Reported measurements

Experiments find that AgAsMg (F-43m, AgAsMg type) has a unit cell of a = 6.25 Å.
Experiment gives Fe2C (hcp) a unit cell of a = 2.754 Å, c = 4.349 Å.
Experiment gives Nd6Ga3.33S14 (Ce6Al3.33S14 type) a unit cell of a = 9.9 Å, c = 6.08 Å.
Experiment gives Sr1.98Eu0.02IrO4 (I41/acd, powder, tetragonal) a unit cell of a = 5.499 Å, c = 25.823 Å.
Experiments find that Y3AlC (Pm-3m, perovskite) has a unit cell of a = 4.89 Å.
Experiment gives Ag3AsO4 (H2_1, 90 K) a unit cell of a = 6.132 Å.
Experiment gives Fe16N2 (I4/mmm, α'') a unit cell of a = 5.72 Å, c = 6.29 Å.
Experiment gives MgSiO3 (clinoenstatite) a unit cell of a = 9.618 Å, b = 8.828 Å, c = 5.186 Å.
Experiment gives Li5GeP3 (Fm-3m, fluorite type) a unit cell of a = 5.89 Å.
Experiments find that Ta0.36B0.64 (P6/mmm, AlB2 type, low-boron composition of TaB2 phase) has a unit cell of a = 3.099 Å.
Experiment gives TeO2 (tetragonal) a unit cell of a = 4.81 Å, c = 7.613 Å.
Experiments find that SiSSe (orthorhombic, shock-synthesised) has a unit cell of a = 5.271 Å, b = 9.88 Å, c = 6.65 Å.